Experimental results

NaZn13 (powder) | measured | unit cell a = 12.28 Å
Ta38WO98 (orthorhombic) | measured | unit cell a = 6.19 Å, b = 69.57 Å, c = 3.88 Å